Measured properties

Q: What activation energy of ionic conduction has been measured for NaAl11O17 (beta-alumina, from log(T/resistivity) vs 1/T, for Na)?
A: 3.8 kcal/mol.

Task: give the experimental result for Cu2HgI4 (α, for Cu, 340 to 353 K).
Answer: activation energy of ionic conduction 13.6 kcal/mol

Q: What activation energy of ionic conduction has been measured for Hf0.85Ca0.15O1.85 (ceramic, 15 mol% CaO, for O, 773 to 1273 K)?
A: 32 kcal/mol.

Task: give the experimental result for LiAl11O17 (P63/mmc, β-alumina, for Li, 173 to 453 K).
Answer: activation energy of ionic conduction 4.3 kcal/mol

Q: What activation energy of ionic conduction has been measured for CsNb2O5F (ceramic, pyrochlore-related, for Cs, 573 to 973 K)?
A: 11 kcal/mol.

Q: What activation energy of ionic conduction has been measured for KH2PO4 (high-temperature regime, for H, along c)?
A: 18 kcal/mol.

Task: give the experimental result for Zr0.92Yb0.16O2.08 (ceramic, for O, 1073 to 1573 K).
Answer: activation energy of ionic conduction 17 kcal/mol

Task: give the experimental result for Zr0.9Y0.2O2.1 (ceramic, for O, 1073 to 1573 K).
Answer: activation energy of ionic conduction 20 kcal/mol

Task: give the experimental result for (Ag2Se)2(HgI2) (bcc, for Ag).
Answer: activation energy of ionic conduction 3.5 kcal/mol

Task: give the experimental result for NaAl11O17 (P63/mmc, beta alumina, for Na, 123 to 1093 K).
Answer: activation energy of ionic conduction 3.71 kcal/mol

Task: give the experimental result for MoO3 (from conductivity times temperature).
Answer: activation energy of ionic conduction 20.3 kcal/mol

Task: give the experimental result for Zr0.9Nd0.2O2.1 (ceramic, for O, 873 to 1423 K).
Answer: activation energy of ionic conduction 24 kcal/mol

Task: give the experimental result for TlNbWO6 (ceramic, pyrochlore-related, for Tl, 573 to 973 K).
Answer: activation energy of ionic conduction 5.4 kcal/mol

Task: give the experimental result for TlTaWO6 (ceramic, pyrochlore-related, for Tl, 573 to 973 K).
Answer: activation energy of ionic conduction 7.1 kcal/mol

Q: What activation energy of ionic conduction has been measured for RbCu3Cl4 (for Cu, 413 K)?
A: 3.23 kcal/mol.

Task: give the experimental result for Zr0.85Nd0.3O2.15 (ZrO2 + 15 mol% Nd2O3, for O).
Answer: activation energy of ionic conduction 24.9 kcal/mol

Task: give the experimental result for KAl11O17 (β-alumina, for K, in the basal plane).
Answer: activation energy of ionic conduction 6.78 kcal/mol

Task: give the experimental result for AgCl (for Ag).
Answer: activation energy of ionic conduction 8 kcal/mol

Q: What activation energy of ionic conduction has been measured for CsCl (CsCl type, intrinsic)?
A: 24 kcal/mol.

Task: give the experimental result for SiO2 (amorphous, vitreous silica, fused silica with about 12 ppm alkali, K exchanged in, for K, 463 to 743 K).
Answer: activation energy of ionic conduction 30 kcal/mol

Q: What activation energy of ionic conduction has been measured for AgBr (intrinsic, bulk term of two-exponential fit, half Frenkel energy plus migration barrier, for Ag)?
A: 18 kcal/mol.